Laboratory data

formula & method & superconducting temperature [K] \\
\hline
Hg (solid, isotopic mass 203.4 amu) & experiment & 4.1 \\
YBa2Cu3O7 (film, zero resistance, 200 nm thick c-axis film on SrTiO3) & experiment & 89 \\
TmBa2Cu3O7 (onset; nominal O7) & experiment & 92 \\
Hg0.8Tl0.2Ba2Ca2Cu3O8.23 (ceramic) & experiment & 138 \\
Tl2Ba2CaCu2O8 (film, Tl-2212, c-axis oriented film on YSZ, oxygen content not determined) & experiment & 104 \\
YBa2Cu3O7 (ceramic, onset, offset at 80 K, explosively compacted) & experiment & 93 \\
HgBa2Ca2Cu3O8 (Hg-1223, almost optimally doped) & experiment & 130 \\
RuSr2GdCu2O8 (Ru-1212, zero resistivity, also diamagnetic onset, oxygen-annealed) & experiment & 39 \\